Values from experiment

NaMg2Al(Al2Si2O10)(OH)2 (preiswerkite-2M1) | lab-measured | unit cell a = 5.22 Å, b = 9.05 Å, c = 19.42 Å